{"formula": "TiO0.86 (cubic, macroscopic density, quenched from 1000 C, vacancy-containing, 298 K)", "source": "measured", "density [g/cm³]": 4.998}
{"formula": "Co (Fm-3m, fcc, 298 K)", "source": "measured", "density [g/cm³]": 8.8}
{"formula": "AlF3", "source": "measured", "density [g/cm³]": 3.1}
{"formula": "AlAsO4 (trigonal, 1023 K)", "source": "measured", "density [g/cm³]": 3.23}
{"formula": "CaSiO3 (P-1, wollastonite-1A)", "source": "measured", "density [g/cm³]": 2.915}
{"formula": "Yb", "source": "measured", "density [g/cm³]": 7.019}
{"formula": "Pb5(AsO4)3Cl (P63/m, mimetite, specific gravity of mineral)", "source": "measured", "density [g/cm³]": 7}
{"formula": "LaB6", "source": "measured", "density [g/cm³]": 4.76}
{"formula": "DyB66 (cubic)", "source": "measured", "density [g/cm³]": 2.71}
{"formula": "Au (at STP)", "source": "measured", "density [g/cm³]": 19.32}
{"formula": "NaBe4SbO7 (P63mc, swedenborgite, calculated from X-ray cell)", "source": "measured", "density [g/cm³]": 4.316}
{"formula": "SiC (F-43m, polycrystal, β, CVD (pyrolytic), 298 K)", "source": "measured", "density [g/cm³]": 3.2}
{"formula": "BiCa4V3O13 (P63, apatite, calculated from unit cell)", "source": "measured", "density [g/cm³]": 4.129}
{"formula": "Fe0.9Mn0.1PO4 (Pnma, η)", "source": "measured", "density [g/cm³]": 3.66}
{"formula": "Be (specific gravity 60/60 F, 289 K)", "source": "measured", "density [g/cm³]": 1.816}
{"formula": "CsBiSiS4 (X-ray density, monoclinic, 153 K)", "source": "measured", "density [g/cm³]": 4.225}
{"formula": "RhAs2 (CoSb2 type, X-ray density)", "source": "measured", "density [g/cm³]": 8.15}
{"formula": "Rb2Cu(SO4)2(H2O)6 (monoclinic)", "source": "measured", "density [g/cm³]": 2.57}
{"formula": "Mg0.9804In0.0196 (hexagonal, 298 K)", "source": "measured", "density [g/cm³]": 1.8603}
{"formula": "Al2O3 (R-3c, alpha, whiskers)", "source": "measured", "density [g/cm³]": 3.97}
{"formula": "Ne (solid, at triple point, 24.55 K)", "source": "measured", "density [g/cm³]": 1.444}
{"formula": "As (yellow (γ), 293 K)", "source": "measured", "density [g/cm³]": 2}
{"formula": "CaF2 (Fm-3m, fluorite, 298 K)", "source": "measured", "density [g/cm³]": 3.181}
{"formula": "Cu1.76S (digenite)", "source": "measured", "density [g/cm³]": 5.546}
{"formula": "S (amorphous, soluble form)", "source": "measured", "density [g/cm³]": 1.86}
{"formula": "MnTiO3 (pyrophanite)", "source": "measured", "density [g/cm³]": 4.604}
{"formula": "Zr2InN (hexagonal, X-ray density)", "source": "measured", "density [g/cm³]": 7.53}
{"formula": "Pb (cast, printed as specific gravity)", "source": "measured", "density [g/cm³]": 11.368}
{"formula": "FeGe(OH)6 (P42/n, stottite, measured specific gravity)", "source": "measured", "density [g/cm³]": 3.6}
{"formula": "ZrSiO4 (zircon, specific gravity, rounded)", "source": "measured", "density [g/cm³]": 4.7}
{"formula": "CaSrV2O7(H2O)3 (delrioite)", "source": "measured", "density [g/cm³]": 3.1}
{"formula": "BaBr2 (orthorhombic, 298 K)", "source": "measured", "density [g/cm³]": 4.79}